## ZnS (F-43m, sphalerite, 298.15 K)
Lab-measured results
standard entropy: 58.7 J/(mol K)

## CaAl2Si2O8 (anorthite, 298 K)
Lab-measured results
standard entropy: 199.3 J/(mol K)

## TiO2 (rutile, 298.15 K)
Lab-measured results
standard entropy: 50.3 J/(mol K)

## Pd (cubic)
Lab-measured results
standard entropy: 38 J/(mol K)

## Na3VO4 (298 K)
Lab-measured results
standard entropy: 190 J/(mol K)

## HgO (red, 298.15 K)
Lab-measured results
standard entropy: 70.3 J/(mol K)

## FeS (troilite, 298.15 K)
Lab-measured results
standard entropy: 60.3 J/(mol K)

## AlN (298 K)
Lab-measured results
standard entropy: 20.15 J/(mol K)